Reported measurements

## CuCl2 (for Cu)
Measured results
effective paramagnetic moment: 2.08 μB

## CrF3 (distorted ReO3 type, for Cr)
Measured results
effective paramagnetic moment: 3.9 μB